| formula | temperature slope of the gap [meV/K], experimental |
|---|---|
| InAs | -0.22 |
| PbSe (Fm-3m, halite) | 0.4 |
| ZnS (hexagonal, direct) | -0.3 |
| Se (amorphous, red amorphous, 300 K) | -0.7 |
| SnTe (8e+20 carriers per cm³, p-type, tunnelling) | -0.2 |
| CdSnP2 (I-42d) | -0.28 |
| CdI2 (hexagonal) | -1.2 |
| ZnSiP2 (I-42d, absorption, 80 to 300 K) | -0.28 |
| CdSe (P63mc, wurtzite, direct gap) | -0.36 |
| PbTe (Fm-3m, halite) | 0.4 |
| Mg2Si (Fm-3m, CaF2 type) | -0.6 |
| ZnSe | -0.48 |
| CdS (P63mc, wurtzite, 90 to 300 K) | -0.52 |
| CdTe (zincblende) | -0.4 |
| GaAs (F-43m, (000) minimum) | -0.5 |
| Al2O3 (approximate) | -1 |
| Sb2S3 (Pnma) | -0.57 |
| CuInSe2 (I-42d, chalcopyrite) | -0.2 |
| Ag3AsS3 (R3c, proustite, absorption edge, 77 to 300 K) | -0.348 |
| As2S3 (amorphous, optical gap, optical absorption edge) | -0.7 |
| InSe (from shift of n=1 free exciton peak, piezoelectric photoacoustic spectroscopy, 116 to 300 K) | -0.36 |
| GaSb (direct gap) | -0.37 |
| Ag2Ga2SiS6 (100 to 300 K) | -0.4 |
| Pb0.95Sn0.05Se0.80Te0.20 (film, absorption edge shift, above 100 K, FTIR absorption edge, 100 to 300 K) | 0.46 |